E_g(Ag3SI (β)) = 1.11 eV.

With a band gap of 1.8 eV, Ag2GeO3 is a semiconductor.